Experiments find that ZnO (P63mc, wurtzite) has an elastic constant C33 of 217 GPa. Experiment gives BaSO4 (barite) an elastic constant C33 of 104 GPa. Experiments find that GaN (P63mc, wurtzite, 300 K) has an elastic constant C33 of 387 GPa. Experiment gives Sr4KLiNb10O30 (293 K) an elastic constant C33 of 194 GPa. Experiment gives GaN (298 K) an elastic constant C33 of 400 GPa. Experiment gives Dy (P63/mmc, α, hcp, 300 K) an elastic constant C33 of 78 GPa. Experiment gives TiO2 (P42/mnm, rutile) an elastic constant C33 of 479 GPa. Experiment gives Zn an elastic constant C33 of 62 GPa.